Values from experiment

AgCl0.787Br0.213 (isothermal) was studied experimentally, and its bulk modulus equals 39.6 GPa. As measured, Ne (solid) is found to have a bulk modulus of 1.08 GPa.